The band gap in K₂Sn₂S₈ amounts to approximately 2.16 eV.

It takes around 2.38 eV to lift an electron across the band gap of Ba₂SnS₅.

NiTa₃S₆ has a band gap of 0 eV. It is a metal.

The conduction band of Ag₂PbGeS₄ lies approximately 1.68 eV above its valence band.